CeNi2Ge2 is a metallic conductor, and has no band gap.

The valence and conduction bands of CsBiGeS4 are separated by around 2.28 eV.